Q: What zone-centre TO phonon has been measured for ZnSe (90 to 250 K)?
A: 26 meV.

Q: What zone-centre TO phonon has been measured for InP (F-43m, zincblende)?
A: 37.6 meV.

Task: give the experimental result for InAs0.25Sb0.75 (polycrystal, TO2 of two modes, 300 K).
Answer: zone-centre TO phonon 23.3 meV